Reported measurements

Experiment gives PbTiO3 (at 1064.2 nm, tetragonal, d31) a second-harmonic coefficient of 37.6 pm/V.